Measured properties

Zn0.95Mg0.05TiO3 (ceramic, microwave frequency, sintered at 900 C) by measurement -> static permittivity 21
Pb0.94Sr0.05La0.01(Zr0.60Ti0.40)O3 (ceramic, perovskite, poled, free (constant stress), along poling axis, at 1 kHz, 97-98% dense) by measurement -> static permittivity 487
LiF (at 100 Hz to 10 MHz, 353 K) by measurement -> static permittivity 9.11
Ca0.1Nd0.9Mg0.45Ti0.55O3 (ceramic, microwave frequency) by measurement -> static permittivity 42
GaSb (F-43m, zincblende, 300 K) by measurement -> static permittivity 15.7
Sr0.50Ba0.50Nb2O6 (tungsten bronze, at 15 MHz, along c, 298 K) by measurement -> static permittivity 450
SrAl0.5Ta0.5O3 (ceramic, approximate, microwave frequencies) by measurement -> static permittivity 12
Li0.5Bi0.5MoO4 (ceramic, at microwave frequency) by measurement -> static permittivity 44.4
MgO (ceramic, technical ceramic, at 48-62 Hz) by measurement -> static permittivity 10
Ba0.7Sr0.3TiO3 (film, 300 nm film, MOD, Au and Pt electrodes) by measurement -> static permittivity 563
Ba0.917Ca0.083TiO3 (ceramic, poled ceramic, free (constant stress), perpendicular to poling axis, in the basal plane) by measurement -> static permittivity 1280
Sr0.4Ca0.6TiO3 (ceramic, at microwave frequency) by measurement -> static permittivity 218
La(Mg0.5Sn0.5)O3 (ceramic, microwave frequency) by measurement -> static permittivity 20.1
Pb0.45Ca0.55Fe0.475Nb0.475Sn0.05O3 (ceramic, perovskite, at microwave frequencies) by measurement -> static permittivity 86
Se (amorphous, at 1 kHz) by measurement -> static permittivity 6.7
CdSe (6mm, constant stress, in the basal plane, 298 K) by measurement -> static permittivity 9.7
As2S3 (amorphous, 10^3-10^6 Hz) by measurement -> static permittivity 8.1
Sm(Mg0.5Ti0.5)O3 (ceramic, at microwave frequency) by measurement -> static permittivity 25
CdSe (in the basal plane, 300 K) by measurement -> static permittivity 9.3
MgO (ceramic, at 8.5 GHz, density 3.30 g/cm3, not fully dense) by measurement -> static permittivity 9.72
GaN (hexagonal, neither constant stress nor constant strain, along c) by measurement -> static permittivity 10.4
Al2O3 (low audio frequency, representative value, 298 K) by measurement -> static permittivity 8.8
BeO (ceramic, sintered, specific gravity 2.90, at 1 MHz, 298 K) by measurement -> static permittivity 6.8
SiO2 (amorphous, film, CVD film) by measurement -> static permittivity 4.2